Laboratory data

InP (Zn-implanted p-type layer, annealed 700 C, sheet hole concentration 2.9e14 cm-2, Hall) by measurement -> hole mobility 48 cm²/(V s)
Al0.1In0.9Sb (298 K) by measurement -> hole mobility 600 cm²/(V s)
Cu2O (film, 3.7e+15 carriers per cm³, p-type, as-deposited, sputtered at room temperature, Hall, 298 K) by measurement -> hole mobility 0.65 cm²/(V s)
ZnS by measurement -> hole mobility 40 cm²/(V s)
CoSb3 (Im-3, 1e+19 carriers per cm³, skutterudite, undoped, 99.9% dense, Hall, 298 K) by measurement -> hole mobility 1432 cm²/(V s)
PbSe (300 K) by measurement -> hole mobility 850 cm²/(V s)
AgSbTe2 (approximate) by measurement -> hole mobility 15 cm²/(V s)
GaAs (1.2e+16 carriers per cm³, Zn-doped, p-type, 100 K) by measurement -> hole mobility 1000 cm²/(V s)
GeSe (Pnma, orthorhombic) by measurement -> hole mobility 60 cm²/(V s)
CeFe4P12 (Im-3, 1.4e+19 carriers per cm³, filled skutterudite, p-type, 298 K) by measurement -> hole mobility 24.9 cm²/(V s)
PbSe (4.2e+19 carriers per cm³, p-type, heavily NaCl-doped, Hall, 298 K) by measurement -> hole mobility 270 cm²/(V s)
CdTe (film, epitaxial layer, highest reported, low temperature) by measurement -> hole mobility 80 cm²/(V s)